Reported measurements

composition & method & unit cell \\
\hline
Fe0.36Rh0.64 (Fm-3m, fcc, annealed at 1000 C in vacuum) & experiment & a = 3.764 Å \\
DyNiGe3 (SmNiGe3 type) & experiment & a = 21.43 Å, b = 4.054 Å, c = 4.042 Å \\
Rb2KVF6 (Fm-3m, powder, elpasolite) & experiment & a = 8.855 Å \\
GaPO4 (P3121, low-quartz) & experiment & a = 4.899 Å, c = 11.034 Å \\
U0.823Zr0.177Al2 (Fd-3m, MgCu2 type (C15)) & experiment & a = 7.74 Å \\
(Hg0.6Tl0.4)2Ba2Ca3Cu4O12 (I4/mmm) & experiment & a = 3.845 Å, c = 42.06 Å \\
Mn2VAl (Fm-3m, L21, 298 K) & experiment & a = 5.874 Å \\
Mn2Mo3O8 (P63mc, Zn2Mo3O8 type, hexagonal) & experiment & c = 10.267 Å \\
MnFeSiO4 (olivine, 298 K) & experiment & a = 4.854 Å, b = 10.602 Å, c = 6.162 Å \\
Mn (β, cubic, 293 K) & experiment & a = 6.314 Å \\
(ZrO2)0.92(Sc2O3)0.08 (Fm-3m, ceramic, cubic fluorite-type) & experiment & a = 5.088 Å \\
LaCo2B2 (I4/mmm, 298 K) & experiment & c = 10.225 Å \\
KHg (triclinic) & experiment & a = 6.59 Å, b = 6.76 Å, c = 7.06 Å \\
PbSr2CuO5 (film, tetragonal, O5-delta) & experiment & a = 3.81 Å, c = 8.81 Å \\
Tl2Ba2Ca2Cu3O10 (Tl-2223) & experiment & c = 35.9 Å \\
Ni3Ta (polycrystal, orthorhombic, phase within multiphase Ni-Al-Ta alloy, dissolves about 2-3 at.% Al) & experiment & b = 4.208 Å \\
Gd2Zr2O7 (cubic, fluorite-type small cell) & experiment & a = 5.264 Å \\
DyCrO4 (I41/amd, zircon type) & experiment & a = 7.141 Å, c = 6.269 Å \\
TiTe2 (P-3m1, CdI2 type) & experiment & c = 6.526 Å \\
Sr(Sc0.5Re0.5)O3 (Fm-3m, (NH4)3FeF6 type) & experiment & a = 8.02 Å \\
UCo (distorted CsCl type, cubic, doubled cell) & experiment & a = 6.356 Å \\
CaMg(OH)V0.75As0.25O4 (gottlobite) & experiment & a = 7.51 Å, b = 9.004 Å, c = 5.948 Å \\
MoTe2 (hexagonal) & experiment & a = 3.52 Å, c = 13.97 Å \\
Ca3Co4O9 (misfit layered structure, b2 of second subsystem) & experiment & b = 2.81 Å \\
ThCoAl (P-62m, Fe2P type, along a) & experiment & a = 7.047 Å \\
K2Ca(Cu3O)2(AsO4)4 (shchurovskyite) & experiment & a = 17.286 Å, b = 5.67 Å, c = 8.573 Å \\
NH4HCO3 (teschemacherite) & experiment & a = 8.78 Å, b = 10.81 Å, c = 7.3 Å \\
TaSe2 (δ, rhombohedral) & experiment & a = 3.46 Å, c = 37.9 Å \\
PrAlO3 (perovskite, pseudocubic one-formula cell) & experiment & a = 3.757 Å \\
ThS2 (powder, PbCl2 type) & experiment & b = 7.264 Å \\
UGeSe (tetragonal) & experiment & c = 16.969 Å \\
Cr3B4 & experiment & a = 2.986 Å, b = 13.02 Å, c = 2.952 Å \\